Experimental results

Measurements on Ir yield an elastic constant C11 of 590 GPa.
By experiment, one obtains for TlBr0.5I0.5 (cubic, 298 K) an elastic constant C11 of 34.1 GPa.
By experiment, one obtains for Bi12GeO20 an elastic constant C11 of 128 GPa.
Measurements on GaAs (F-43m, zincblende, recommended value, 77 K) yield an elastic constant C11 of 122.1 GPa.
Measurements on Au (cubic, 298 K) yield an elastic constant C11 of 191 GPa.
Measurements on Mg2GeO4 (Fd-3m, spinel, 298 K) yield an elastic constant C11 of 300 GPa.
By experiment, one obtains for Fe (α) an elastic constant C11 of 233 GPa.
Measurements on Mg2SiO4 (α) yield an elastic constant C11 of 328 GPa.
By experiment, one obtains for ZnO an elastic constant C11 of 210 GPa.
Measurements on MgO(Al2O3)3.5 (spinel, 298 K) yield an elastic constant C11 of 303 GPa.
By experiment, one obtains for GaSe (P-6m2, ε) an elastic constant C11 of 94 GPa.
By experiment, one obtains for Fe (Im-3m, bcc, 298 K) an elastic constant C11 of 232.2 GPa.
Measurements on ZnO (hexagonal, class 6mm) yield an elastic constant C11 of 209.7 GPa.
Measurements on SiC (cubic) yield an elastic constant C11 of 390 GPa.
Measurements on Al (773.2 K) yield an elastic constant C11 of 80.36 GPa.
Measurements on Al (fcc) yield an elastic constant C11 of 108.2 GPa.
By experiment, one obtains for KI (cubic, 300 K) an elastic constant C11 of 27.1 GPa.
Measurements on Pb0.47Sn0.53Te (Fm-3m, NaCl structure, 298 K) yield an elastic constant C11 of 117.3 GPa.
Measurements on MgAl2O4 (spinel, 298 K) yield an elastic constant C11 of 298.57 GPa.
By experiment, one obtains for Th (Fm-3m, α, fcc, 300 K) an elastic constant C11 of 77.02 GPa.
By experiment, one obtains for Be3Al2Si6O18 (beryl, sea green beryl, 298 K) an elastic constant C11 of 297.1 GPa.
By experiment, one obtains for Co (hexagonal, 298 K) an elastic constant C11 of 306.3 GPa.
By experiment, one obtains for FeS2 (pyrite, 301 K) an elastic constant C11 of 385.4 GPa.